Measured properties

Experiment gives Mo (Im-3m, bcc, for Mo) a diffusion prefactor D0 of 0.1 cm²/s.